Experimental results

InGaCuO4 (R-3m, (1,1)-type) | experimental | unit cell a = 3.348 Å
C (P63mc, hexagonal graphite) | experimental | unit cell a = 2.461 Å, c = 6.708 Å
Li2WO4 (I41/amd, tetragonal) | experimental | unit cell a = 11.94 Å, c = 8.41 Å
TlI3 (300 K) | experimental | unit cell a = 10.599 Å, b = 6.419 Å, c = 9.436 Å
Na3Mg3Ca5Al19Si117O272(H2O)93 (gottardiite) | experimental | unit cell a = 13.7 Å, b = 25.21 Å, c = 22.66 Å
Cs (Im-3m, bcc, 263 K) | experimental | unit cell a = 6.133 Å
Ti3SnC2 (P63/mmc, polycrystal, 312 MAX phase) | experimental | unit cell a = 3.137 Å, c = 18.65 Å
Sm (R-3m, α-Sm (rhombohedral), hexagonal cell, 298 K) | experimental | unit cell a = 3.621 Å, c = 26.25 Å
KMo6S8 (R-3, rhombohedral, hexagonal axes) | experimental | unit cell a = 9.24 Å, c = 11.57 Å
Li3Cd (Fm-3m, A1) | experimental | unit cell a = 4.25 Å
La0.7Sr0.3MnO3 (film, pseudocubic, in-plane, 600 A film strained on (100) LaAlO3) | experimental | unit cell a = 3.841 Å
ZnTe (F-43m, zincblende) | experimental | unit cell a = 6.106 Å
La (hcp) | experimental | unit cell a = 3.76 Å
TiAl (P4/mmm, γ, CuAu type, face-centred tetragonal cell) | experimental | unit cell a = 3.99 Å
TiFe2O4 (Fd-3m, H1_1 (spinel type)) | experimental | unit cell a = 8.52 Å
HgTi3 (Pm-3m, Cu3Au type, high-temperature form) | experimental | unit cell a = 4.165 Å
BiFeO3 (R3c, trigonal) | experimental | unit cell a = 5.588 Å, c = 13.867 Å
ZnFe2O4 (spinel) | experimental | unit cell a = 8.44 Å
GaO(OH) (powder, α, diaspore type, deuterated sample (GaOOD), 298 K) | experimental | unit cell a = 4.516 Å, b = 9.779 Å, c = 2.966 Å
URu2Si2 (I4/mmm, ThCr2Si2 type) | experimental | unit cell a = 4.121 Å
Ba4CuYW2O12 (Fm-3m, powder, perovskite-type) | experimental | unit cell a = 8.306 Å
ZnZr (simple cubic) | experimental | unit cell a = 3.336 Å
NbN (NbN I, hexagonal) | experimental | unit cell a = 2.956 Å, c = 11.27 Å
CaMgSi2O6 (diopside, synthetic end-member) | experimental | unit cell a = 9.752 Å, b = 8.926 Å, c = 5.248 Å
AlVO4(H2O)3 (steigerite) | experimental | unit cell a = 11.84 Å, b = 25 Å, c = 11.04 Å
Ho2Ni3B6 (298 K) | experimental | unit cell a = 7.72 Å
BaSc0.5U0.5O3 ((NH4)3FeF6 type) | experimental | unit cell a = 8.49 Å
Ba10(PO4)6S (P-3, apatite) | experimental | unit cell a = 10.252 Å, c = 7.659 Å
KZnF3 (cubic perovskite, doubled cell, Z = 8) | experimental | unit cell a = 8.112 Å
Lu2Fe17N2.7 (P63/mmc, Th2Ni17 type) | experimental | unit cell a = 8.57 Å, c = 8.48 Å
Y0.95Tb0.05NbO4 (powder, M monoclinic (fergusonite)) | experimental | unit cell a = 7.616 Å, b = 10.942 Å, c = 5.296 Å
MnO(OH) (groutite, Pbnm setting) | experimental | unit cell a = 4.56 Å, b = 10.7 Å, c = 2.87 Å